By experiment, one obtains for Sr4Ce2Ti7O22 (ceramic, at microwave (GHz) frequency) a static permittivity of 133. Measurements on Al2O3 (ceramic, at 10 GHz) yield a static permittivity of 10. By experiment, one obtains for Ca0.7Sm0.3Ti0.85Mg0.15O3 (ceramic, at 4.1 GHz) a static permittivity of 57. By experiment, one obtains for SiO2 (at 30 MHz, one of two values, 293 K) a static permittivity of 4.34. Measurements on MgNb2O6 (5-500 kHz, along b, 298 K) yield a static permittivity of 20.9. By experiment, one obtains for BaTi4O9 (ceramic, at microwave frequencies) a static permittivity of 38. By experiment, one obtains for Al2O3 (ceramic, 96% alumina, at 10 MHz) a static permittivity of 9.6. By experiment, one obtains for BaTiO3 (ceramic, poled ceramic, perpendicular to poling axis, in the basal plane, 298 K) a static permittivity of 1620. By experiment, one obtains for CaCO3 (at 94 GHz, along a, 298 K) a static permittivity of 8.67. By experiment, one obtains for CaCu2Nb2O8 (ceramic, microwave frequency) a static permittivity of 11.6. By experiment, one obtains for Ta2O5 (film, electron-beam evaporated) a static permittivity of 21. Measurements on MgO (at 1 MHz, 298 K) yield a static permittivity of 9.65. By experiment, one obtains for GaAs (unclamped) a static permittivity of 12.3. By experiment, one obtains for CuCl (298 K) a static permittivity of 6.3. Measurements on ZrO2 (film, orthorhombic, annealed at 1073 K, on Si with interfacial SiO2, at 1 MHz) yield a static permittivity of 24.5. Measurements on CaMg(CO3)2 (dolomite, at about 100 MHz, in the basal plane) yield a static permittivity of 7.8. By experiment, one obtains for MgWO4 (tensor component 22, 5 to 500 kHz, along x2 axis, 298 K) a static permittivity of 18. By experiment, one obtains for CdS (wurtzite, clamped, in the basal plane) a static permittivity of 8. Measurements on CaMg(CO3)2 (dolomite, at 75 cm wavelength (400 MHz), along c) yield a static permittivity of 6.8. Measurements on LiNbO3 (film, at 1 MHz, polycrystalline film on oxidised Si) yield a static permittivity of 28. By experiment, one obtains for ErTiTaO6 (ceramic, microwave frequency) a static permittivity of 20.6. By experiment, one obtains for Al6Si2O13 (mullite) a static permittivity of 6.7. Measurements on Al2O3 (R-3c, sapphire, 10^4 to 9x10^9 Hz, in the basal plane, 293 K) yield a static permittivity of 9.35. Measurements on ZnS (F-43m, zinc blende) yield a static permittivity of 7.5. By experiment, one obtains for NiNb2O6 (5 to 500 kHz, along c, 298 K) a static permittivity of 31.3. By experiment, one obtains for Ba0.7Sr0.3TiO3 (film, at 35 GHz, polycrystalline 390 nm film on rough LTCC ceramic, loss tangent 0.3, 300 K) a static permittivity of 500. By experiment, one obtains for Ba2Ti9O20 (ceramic, microwave frequency) a static permittivity of 40. Measurements on LaAlO3 (ceramic, at microwave frequency) yield a static permittivity of 23. Measurements on KH2PO4 (constant strain, along c) yield a static permittivity of 19.6. Measurements on BaTiO3 (ceramic, eps33, poled ceramic) yield a static permittivity of 1700. By experiment, one obtains for Ba(Zn0.3167Nb0.6333Ga0.025Ta0.025)O3 (ceramic, microwave frequency) a static permittivity of 38. By experiment, one obtains for Si (Fd-3m, diamond) a static permittivity of 11.4.